{"formula": "FeS2 (Pnnm, marcasite, relative to metallic iron, for Fe, 298 K)", "source": "experimental", "isomer shift [mm/s]": 0.29}
{"formula": "FeC0.052 (Fm-3m, austenite, vs alpha-Fe at room temperature; Fe with no near C neighbours (ordered-model fit), for Fe)", "source": "experimental", "isomer shift [mm/s]": -0.1}
{"formula": "GdCl3(H2O)6 (155Gd 86.52 keV, against 155Eu in Sm2Sn2O7 source at 4.2 K, for Gd, 4.2 K)", "source": "experimental", "isomer shift [mm/s]": 0.05}
{"formula": "FeO (relative to Fe metal, for Fe)", "source": "experimental", "isomer shift [mm/s]": 1.2}
{"formula": "Gd2O3 (monoclinic, second of three Gd sites, relative to 155Eu/154SmPd3 source at 12 K, for Gd, 12 K)", "source": "experimental", "isomer shift [mm/s]": 0.46}
{"formula": "Eu0.18WO3 (relative to Eu2O3, for Eu, 298 K)", "source": "experimental", "isomer shift [mm/s]": -0.85}
{"formula": "TlFe(SO4)2(H2O)12 (relative to Fe metal, for Fe, 220 K)", "source": "experimental", "isomer shift [mm/s]": 0.41}
{"formula": "SrTeO3 (vs 125I/Cu source, for Te, 80 K)", "source": "experimental", "isomer shift [mm/s]": 0.66}
{"formula": "Mg0.914Fe0.076Al1.999O4 (Fd-3m, spinel, vs room-temperature alpha-iron; Fe2+, smaller-splitting doublet; quenched from 1000 C, for Fe, 160 K)", "source": "experimental", "isomer shift [mm/s]": 1.03}
{"formula": "K4Fe(CN)6 (relative to iron metal at 290 K, for Fe, 77 K)", "source": "experimental", "isomer shift [mm/s]": 0.06}
{"formula": "Fe0.6Mn0.315Al0.075C0.01 (polycrystal, fcc austenite, relative to alpha-Fe, mean of hyperfine field distribution, for Fe, 298 K)", "source": "experimental", "isomer shift [mm/s]": -0.15}
{"formula": "CoTiO3 (relative to Fe; Fe probe in CoTiO3, for Fe, 298 K)", "source": "experimental", "isomer shift [mm/s]": 1.07}